Reported measurements

Q: What magnetic anisotropy constant has been measured for Co0.8Fe2.2O4 (Fd-3m, spinel, quenched in air from 400 C, 293 K)?
A: 0.39 MJ/m³.

Task: give the experimental result for Fe3O4 (magnetite, K1, synthetic crystal, at 23957 MHz).
Answer: magnetic anisotropy constant -0.0111 MJ/m³

Q: What magnetic anisotropy constant has been measured for MgFe2O4 (film, K1, epitaxial on MgO, quenched from 400 C)?
A: -0.0045 MJ/m³.

Task: give the experimental result for Tb22Fe66Co12 (amorphous, film, uniaxial anisotropy constant Ku).
Answer: magnetic anisotropy constant 0.1 MJ/m³

Q: What magnetic anisotropy constant has been measured for Tb3Fe5O12 (Ia-3d, garnet, K1, 80 K)?
A: -0.076 MJ/m³.

Task: give the experimental result for Mn0.90Co0.10Fe2O4 (Fd-3m, spinel, K1, 200 K).
Answer: magnetic anisotropy constant 0.04075 MJ/m³

Q: What magnetic anisotropy constant has been measured for CrO2 (K1)?
A: 0.025 MJ/m³.

Q: What magnetic anisotropy constant has been measured for BaZnFe17O27 (W-type hexaferrite, uniaxial constant K1' of hexagonal crystal, 298 K)?
A: 0.24 MJ/m³.